formula	heat capacity (measured) [J/(mol K)]
LiI (298 K)	50
Cr	24